Reported measurements

Experiment gives Rb (sublimation enthalpy at 298 K, 298 K) a cohesive energy of 20 kcal/mol. Experiments find that Rb (298 K) has a cohesive energy of 19 kcal/mol. Experiments find that Li (heat of sublimation to monatomic gas) has a cohesive energy of 39 kcal/mol. Experiment gives Pr (hexagonal, atomization enthalpy at 298 K, 298 K) a cohesive energy of 86 kcal/mol. Experiments find that Au (enthalpy of atomisation at 298 K, 298 K) has a cohesive energy of 82 kcal/mol. Experiments find that TiB2 (derived from formation enthalpy at 298 K) has a cohesive energy of 445 kcal/mol. Experiments find that Ga (heat of sublimation to atoms at 25 C, 298 K) has a cohesive energy of 66 kcal/mol. Experiments find that C (enthalpy of atomisation at 298 K, 298 K) has a cohesive energy of 171 kcal/mol.